Values from experiment

compound	microindentation hardness (lab-measured) [GPa]
SiC (β)	33.5
ZnSe	1.35
W2B5 (load 1 N, 298 K)	24.5
Ga2O3 (C2/m, (100) face, β)	8.32
Si3N4 (ceramic)	24
AgInS2 (I-42d, chalcopyrite, low-temperature form)	2.25
Ni3Si	4
SiC (polycrystal)	35
MoSi2	13
B4C (ceramic)	44
MnO	1.9
NdB6 (load 0.7 N, 298 K)	24.9
Al2O3	21
ScSi (load 0.5-1.0 N, 293 K)	10.05
W2B5 (load 0.3 N, 298 K)	26.1
CuInTe2	1.9
B4C (rhombohedral)	37
TaSi2	12
Mo2B	16
Al35.9O56.7Cr7.4 (amorphous, film, as-deposited by electron-beam evaporation)	10.3
V3B4 (load 0.5 N, 298 K)	23
Al2O3 (ceramic, 99.9% alumina, 1000 g load)	19
ZnSnP2 (chalcopyrite)	6.5